Experimental results

Al8Cr5 (γ2) | experimental | formation enthalpy -197 kJ/mol
Mg(OH)2 (brucite, 298 K) | experimental | formation enthalpy -926 kJ/mol
Ca4Al2(CO3)(OH)12(H2O)4.68 (298 K) | experimental | formation enthalpy -8180 kJ/mol
CuBr (F-43m, sphalerite) | experimental | formation enthalpy -105 kJ/mol
TmI3 (hexagonal, 298 K) | experimental | formation enthalpy -582 kJ/mol
Na4V2O7 (hexagonal) | experimental | formation enthalpy -2920 kJ/mol
Na2S(H2O)9 | experimental | formation enthalpy -3070 kJ/mol
Mn5N2 (298 K) | experimental | formation enthalpy -202 kJ/mol